formula & method & core-level binding energy [eV] \\
\hline
Bi (4f5/2, for Bi) & experiment & 162.3 \\
NiS (2p3/2, for S) & experiment & 162.8 \\
WO3 (4f7/2, C 1s = 285.0 eV reference, for W) & experiment & 36.3 \\
Ni (3s, for Ni) & experiment & 110.6 \\
Ir (O2, for Ir) & experiment & 63 \\
BeO (1s, relative to Fermi level, for Be) & experiment & 114.2 \\
Hf (4s (N1), relative to Fermi level, for Hf) & experiment & 538 \\
Bi (5d3/2, for Bi) & experiment & 26.9 \\
Cs2Mo(NO)Cl4(H2O) (N 1s, NO group, for N) & experiment & 401 \\
W (4f7/2, for W) & experiment & 32 \\
WO3 (film, 4f7/2, for W) & experiment & 35.1 \\
Ni (M1 edge (3s), for Ni) & experiment & 110.8 \\
B (1s, relative to Fermi level, for B) & experiment & 188 \\
CuI (3d5/2, for I) & experiment & 619 \\
BN (P63/mmc, hexagonal, 1s, relative to Fermi level, for N) & experiment & 398.3 \\
CsI (3d5/2, for Cs) & experiment & 723.6 \\
CdSnAs2 (4d, relative to valence band edge, for Cd, 300 K) & experiment & 10.5 \\
Te (4d5/2, for Te) & experiment & 40 \\
CoOOH (Co 2p3/2, for Co) & experiment & 779.7 \\
Pb2P2S6 (4d3/2, C 1s at 285.0 eV, for Pb) & experiment & 435.4 \\
Th (4d3/2, for Th) & experiment & 712.1 \\
Sn0.95Mn0.05O2 (P42/mnm, film, rutile, 3d3/2, C 1s set to 285 eV, for Sn) & experiment & 494.96 \\
Ag (calibration line, core level not named, for Ag) & experiment & 368.3 \\
CaF2 (Fm-3m, fluorite, 1s, charging and energy reference uncertain, for F) & experiment & 692.7 \\